Some typical values of the forbidden gap are 0 eV for Ti0.2Ta0.8S2, 0.9 eV for Cr2S3, 1.6 eV for Pb3Sb8S15 and 2.5 eV for AgLa3GeS7.